Measured properties

Q: What formation enthalpy has been measured for TaC0.838 (298 K)?
A: -131 kJ/mol.

Task: give the experimental result for Cr2O3 (298 K).
Answer: formation enthalpy -1130 kJ/mol

Q: What formation enthalpy has been measured for ScAs (298 K)?
A: -268 kJ/mol.

Q: What formation enthalpy has been measured for CoO (298 K)?
A: -239.7 kJ/mol.

Q: What formation enthalpy has been measured for BeSO4(H2O)4 (298 K)?
A: -2411.2 kJ/mol.

Q: What formation enthalpy has been measured for Al2SiO5 (P-1, kyanite, assessed for consistency with phase equilibria, 298 K)?
A: -2594.2 kJ/mol.

Q: What formation enthalpy has been measured for CeC2 (tetragonal, 298 K)?
A: -97.1 kJ/mol.

Q: What formation enthalpy has been measured for CdI2 (298 K)?
A: -203 kJ/mol.